Experiment gives KAlSi3O8 (P-1, at 589 nm, microcline, amazonite variety, least principal value) a refractive index of 1.5.